Measured properties

compound & method & linear thermal expansion coefficient [10⁻⁶/K] \\
\hline
Au (523 K) & experiment & 14.6 \\
TiO2 (average coefficient, in the basal plane) & experiment & 6.8 \\
Al (500 K) & experiment & 26.4 \\
Lu (along c, 201.2 K) & experiment & 18.12 \\
La0.743Fe2.74Co1.26Sb12 (Im-3, skutterudite, 300 K) & experiment & 9 \\
Y3AlFe4O12 (300 K) & experiment & 8.5 \\
SiO2 (amorphous, quartz glass substrate) & experiment & 0.5 \\
Fe (20 K) & experiment & 0.116 \\
LiInS2 (along c, 293 K) & experiment & 6.8 \\
Ge (550 K) & experiment & 6 \\
SiO2 (low tridymite (monoclinic), 273 to 373 K) & experiment & 21 \\
Pt0.8Ir0.2 (83.15 to 273.15 K) & experiment & 7.53 \\
Nb (polycrystal, bcc, 99.97 wt% pure, recrystallized) & experiment & 7.2 \\
V (298 K) & experiment & 8.4 \\
NaI (Fm-3m, rock-salt, Tl-doped) & experiment & 47.4 \\
TiC (CVD coating material, 298 K) & experiment & 7.6 \\